- Al (Fm-3m, fcc, 298 K): resistivity (experimental) 2.7 μΩ cm
- Co (P63/mmc, hcp, approximate): resistivity (experimental) 6 μΩ cm
- Np (ideal, residual resistivity subtracted, 150 K): resistivity (experimental) 87.3 μΩ cm
- Tm (polycrystal, residual resistivity subtracted, 200 K): resistivity (experimental) 46 μΩ cm
- Ti3S (293 K): resistivity (experimental) 150 μΩ cm
- NbC (cubic face-centered): resistivity (experimental) 42 μΩ cm
- Cs (ideal, residual resistivity subtracted, 295 K): resistivity (experimental) 19.96 μΩ cm
- Ag0.5Pd0.5 (293 K): resistivity (experimental) 32.3 μΩ cm